GaN (p-type, Al/Ti bilayer contact, before annealing, with Ti) was studied experimentally, and its Schottky barrier for holes equals 2.08 eV. C (Fd-3m, (001) face, diamond, hydrogen-terminated surface, with Pb) was studied experimentally, and its Schottky barrier for holes equals 0.8 eV. As measured, Si (p-type, with Ag) is found to have a Schottky barrier for holes of 0.55 eV. As measured, GaN (p-type, with Ni) is found to have a Schottky barrier for holes of 2.4 eV.